Reported measurements

Ag (at 600 nm, bulk metal) by measurement -> refractive index 0.06
C (at 5000 nm, diamond) by measurement -> refractive index 2.4
Cu2Mg2(CO3)(OH)6(H2O)2 (C2/c, at 589 nm, callaghanite, middle principal value) by measurement -> refractive index 1.7
Al2O3 (film, at 600 nm, substrate at 40 or 300 C) by measurement -> refractive index 1.6
LiTaO3 (point group 3m, in the basal plane, 303 K) by measurement -> refractive index 2.2
BaTiO3 (at 532.1 nm, tetragonal, melt-grown, in the basal plane, 298 K) by measurement -> refractive index 2.5
CaMgSi2O6 (at 589 nm, diopside, least principal value) by measurement -> refractive index 1.7
CoAl2O4 (blue light, 298 K) by measurement -> refractive index 1.7
Co3(BO3)2 (at 589 nm, least principal value) by measurement -> refractive index 1.8
MgO (polycrystal, at 1000 nm, Irtran 5, 293 K) by measurement -> refractive index 1.7
BaPt(CN)4(H2O)4 (at 589 nm, monoclinic, yellow, least principal value) by measurement -> refractive index 1.7
CdSe (at 633 nm, in the basal plane) by measurement -> refractive index 2.7
SiO2 (P42/mnm, at 589 nm, rutile, middle principal value) by measurement -> refractive index 1.8
InSb (zincblende, 298 K) by measurement -> refractive index 4
H2O (P63/mmc, at 600 nm, ice Ih, 253 K) by measurement -> refractive index 1.3
Fe7Si8O22(OH)2 (C2/m, at 589 nm, grunerite, middle principal value) by measurement -> refractive index 1.7
Yb3Si2O7 (at 589 nm, least principal value) by measurement -> refractive index 1.8
NaK3(CrO4)2 (at 589 nm, middle principal value) by measurement -> refractive index 1.7
EuSe (mid-infrared) by measurement -> refractive index 2.4
PCl5 (at 589 nm, tetragonal, middle principal value) by measurement -> refractive index 1.7
Mg5(CO3)4(OH)2(H2O)4 (P21/c, at 589 nm, hydromagnesite, greatest principal value) by measurement -> refractive index 1.5
P (at 589 nm, red, triclinic, greatest principal value) by measurement -> refractive index 3.2
Ca3Al2(SiO4)3 (Ia-3d, at 589 nm, grossular, tsavorite, trace V and Cr) by measurement -> refractive index 1.7
Al2O3 (R-3c, at 590 nm, corundum, ruby, Cr-doped, in the basal plane) by measurement -> refractive index 1.8